{"formula": "WC (hexagonal, 293 K)", "source": "experimental", "resistivity [μΩ cm]": 20}
{"formula": "Zn (hcp, 273 K)", "source": "experimental", "resistivity [μΩ cm]": 5.45}
{"formula": "Mo (Im-3m, bcc, 300 K)", "source": "experimental", "resistivity [μΩ cm]": 5.78}
{"formula": "Fe5Co70Si15B10 (amorphous)", "source": "experimental", "resistivity [μΩ cm]": 180}
{"formula": "Cu0.879Au0.121 (70 wt% Cu, 400 K)", "source": "experimental", "resistivity [μΩ cm]": 7.99}
{"formula": "Cu0.970Pd0.030 (polycrystal, 95 wt% Cu, 293 K)", "source": "experimental", "resistivity [μΩ cm]": 4.35}
{"formula": "Pt (ideally pure, 295 K)", "source": "experimental", "resistivity [μΩ cm]": 10.42}
{"formula": "Pu (Fddd, γ, high-temperature phase)", "source": "experimental", "resistivity [μΩ cm]": 110.5}